Reported measurements

- Al2S3: heat of fusion (measured) 56.5 kJ/mol
- S (monoclinic): heat of fusion (measured) 1.72 kJ/mol
- BaBr2: heat of fusion (measured) 31 kJ/mol
- Sr(PO3)2: heat of fusion (measured) 40.03 kJ/mol
- Ca: heat of fusion (measured) 9.2 kJ/mol
- Br2 (solid): heat of fusion (measured) 10.6 kJ/mol
- FeO (wustite, nominal FeO composition): heat of fusion (measured) 31.3 kJ/mol
- Fe2SiO4 (fayalite): heat of fusion (measured) 89 kJ/mol
- CuBr: heat of fusion (measured) 7.2 kJ/mol
- NaCl: heat of fusion (measured) 30.32 kJ/mol
- IrF6: heat of fusion (measured) 5 kJ/mol
- CoCl2: heat of fusion (measured) 46 kJ/mol
- NiS: heat of fusion (measured) 30.962 kJ/mol
- CaCl2: heat of fusion (measured) 28.05 kJ/mol
- NaAlSi3O8 (albite, natural albite, 1378 K): heat of fusion (measured) 68.2 kJ/mol
- Mg: heat of fusion (measured) 8.72 kJ/mol
- Cd: heat of fusion (measured) 6.276 kJ/mol
- Ni: heat of fusion (measured) 17.63 kJ/mol
- RbCl: heat of fusion (measured) 23.7 kJ/mol
- POF3: heat of fusion (measured) 15.06 kJ/mol
- Ag: heat of fusion (measured) 11.29 kJ/mol
- Al2I6: heat of fusion (measured) 33.3 kJ/mol
- B2O3: heat of fusion (measured) 24.1 kJ/mol
- KF (cubic): heat of fusion (measured) 29.3 kJ/mol